{"formula": "Pt0.964Ag0.036 (2 wt% solute, solution-treated and water-quenched)", "source": "lab-measured", "Vickers hardness [kgf/mm²]": 97}
{"formula": "B4C (ceramic, hot pressed, manufacturer's value)", "source": "lab-measured", "Vickers hardness [kgf/mm²]": 3200}
{"formula": "NbN", "source": "lab-measured", "Vickers hardness [kgf/mm²]": 1396}
{"formula": "B4C (polycrystal)", "source": "lab-measured", "Vickers hardness [kgf/mm²]": 4980}